[lab-measured] PbS: melting point = 1110 °C
[lab-measured] P (white, under water): melting point = 44 °C
[lab-measured] CaAl4O7: melting point = 1750 °C
[lab-measured] CuI (α): melting point = 605 °C
[lab-measured] Nb2C (P63/mmc, Fe2N type): melting point = 3090 °C
[lab-measured] VCl4: melting point = -18 °C
[lab-measured] LiH: melting point = 686 °C
[lab-measured] KPO3 (listed as hexametaphosphate): melting point = 810 °C
[lab-measured] MoSi2 (tetragonal): melting point = 2050 °C
[lab-measured] Gd3Ga5O12: melting point = 1740 °C
[lab-measured] RbNbOCl4 (melts with decomposition): melting point = 402 °C
[lab-measured] SiF4: melting point = -90 °C